Reported measurements

Measurements on C (graphite) yield a unit cell of a = 2.461 Å, c = 6.703 Å.
Measurements on MgFeNbO5 (pseudobrookite, Cmcm setting, 293 K) yield a unit cell of a = 3.777 Å, b = 9.986 Å, c = 10.187 Å.
Measurements on ZnIn2S4 (polytype VIa) yield a unit cell of c = 74.04 Å.
By experiment, one obtains for PbWO4 (raspite) a unit cell of b = 5 Å, c = 5.58 Å.
Measurements on Sm3Ni0.5SnS7 (hexagonal) yield a unit cell of a = 9.79 Å, c = 6.146 Å.
Measurements on Ca6La2Ce2(SiO4)6 (apatite) yield a unit cell of a = 9.52 Å, c = 7 Å.
Measurements on (LiFeO2)Fe2Se2 yield a unit cell of a = 3.793 Å, c = 9.285 Å.
Measurements on Al(H2AsO4)3(H2O)2 (orthorhombic) yield a unit cell of a = 12.3 Å, b = 4.64 Å, c = 8.61 Å.
By experiment, one obtains for Zr0.95Ce0.05O2 (monoclinic, hydrothermally treated at 1200 C) a unit cell of a = 5.168 Å, b = 5.222 Å, c = 5.334 Å.
By experiment, one obtains for UO3 (ζ) a unit cell of a = 7.51 Å, b = 5.47 Å, c = 5.22 Å.
By experiment, one obtains for MnS2 (Pa-3, pyrite type) a unit cell of a = 6.092 Å.
By experiment, one obtains for BeSe (F-43m, zinc blende, 298 K) a unit cell of a = 5.148 Å.
Measurements on InAs0.4P0.6 yield a unit cell of a = 5.954 Å.
By experiment, one obtains for Fe0.2Co0.8 (fcc, 298 K) a unit cell of a = 3.55 Å.
Measurements on UP2O7 (K6_1) yield a unit cell of a = 8.61 Å.
By experiment, one obtains for AsI3 (R-3, D0_5, trigonal) a unit cell of a = 7.209 Å, c = 21.449 Å.
Measurements on Co0.2Cd0.8Fe2O4 (Fd-3m, ceramic, cubic spinel, 298 K) yield a unit cell of a = 8.608 Å.
By experiment, one obtains for Cu2Tl2SnTe4 (tetragonal) a unit cell of a = 8.382 Å, c = 7.118 Å.
Measurements on LiMnP (P4/nmm, LiMnP type) yield a unit cell of a = 4.133 Å, c = 5.957 Å.
By experiment, one obtains for Cs2TaCl6 (Fm-3m, K2PtCl6 type) a unit cell of a = 10.32 Å.
Measurements on Al7.9Si1.1N8.1O1.9 (27R) yield a unit cell of a = 3.06 Å.
Measurements on K2ZrSi3O9(H2O) (umbite) yield a unit cell of a = 10.21 Å, b = 13.24 Å, c = 7.17 Å.
By experiment, one obtains for Au2Cd (α2, ~A3) a unit cell of a = 2.91 Å, c = 4.79 Å.
By experiment, one obtains for TmN (Fm-3m, NaCl type) a unit cell of a = 4.81 Å.